U (Cmcm, α, 298 to 573 K) by measurement -> volume thermal expansion coefficient 37 10⁻⁶/K